[experimental] Ba0.9Ca0.1Mn0.7Cu0.3O3 (Mn 2p3/2, deconvoluted Mn(III) component, nominal composition, for Mn): core-level binding energy = 641.4 eV
[experimental] Al2O3 (film, 2p, component in mixed conversion layer after corrosion test, for Al): core-level binding energy = 73.9 eV
[experimental] In2S3 (3d5/2, for In): core-level binding energy = 445.1 eV
[experimental] Ru (Ru 3d5/2, for Ru): core-level binding energy = 280 eV
[experimental] Mn4B (powder, 1s, C 1s at 284 eV, for B): core-level binding energy = 188.4 eV
[experimental] SiC (film, 2p, sputter-etched film, for Si): core-level binding energy = 100.3 eV
[experimental] Pd (3d, most intense peak, for Pd): core-level binding energy = 335 eV
[experimental] Cu2ZnSnS4 (powder, 3d5/2, ball-milled powder, for Sn): core-level binding energy = 486.3 eV
[experimental] SrCO3 (film, 1s, for O): core-level binding energy = 532.4 eV
[experimental] Al (2p3/2, for Al): core-level binding energy = 72.5 eV
[experimental] In2S3 (film, β, 2p, for S): core-level binding energy = 162.5 eV
[experimental] Cr (3p1/2, for Cr): core-level binding energy = 42.2 eV
[experimental] MoO3 (film, orthorhombic, 3d3/2, C 1s at 285.0 eV, for Mo): core-level binding energy = 236.6 eV
[experimental] Sm (5p, doublet unresolved, for Sm): core-level binding energy = 21.3 eV
[experimental] K3V(NO)(CN)5 (N 1s, CN group, for N): core-level binding energy = 398.8 eV
[experimental] Si ((001) face, 7.5e+14 carriers per cm³, 2p3/2, p-type, under thermal SiO2, includes surface band bending, for Si): core-level binding energy = 99.34 eV